Measured properties

PbZn0.3033Nb0.6067Ti0.09O3 (rhombohedral perovskite, transverse, poled along pseudocubic [111], 298 K) was studied experimentally, and its piezoelectric coefficient d31 equals -194 pC/N.
NH4B5O8(H2O)4 was studied experimentally, and its piezoelectric coefficient d31 equals -1.9 pC/N.